compound	Young's modulus (experimental) [GPa]
SiO2 (amorphous, fibre, 3-15 um diameter)	80
Cu6Sn5 (C2/c, η, monoclinic)	112
Al2O3 (approximate value, fully dense, 293 K)	414
Cu (polycrystal, coarse-grained, 298 K)	131
Au (polycrystal, hard drawn)	81
NaCl (along [111])	32
Si3N4 (ceramic, α)	310
NiCo (fcc)	183
Fe (Im-3m, bcc)	211
ZrO2 (ceramic, tetragonal)	207
B4C (trigonal)	455
Cu (whisker, along its axis, 298 K)	192
P (black phosphorus, few-layer, along zigzag)	93
In (tetragonal (tI2), 298 K)	11
Al2O3 (ceramic, 99.7% alumina, bulk density 3900 kg/m3)	370
Fe	210
Fe (polycrystal, commercially pure iron, 1083 K)	117
Ru (hcp, 293 K)	414
W	388
Cu (fcc)	118
Ba (Im-3m, bcc)	13
ZrB2	441
Cu (polycrystal, annealed)	124
Mo	300